Zr3N4 (I-43d)
Forbidden gap: 1.6 eV

zirconium tungstate (ZrW2O8)
Forbidden gap: 4.0 eV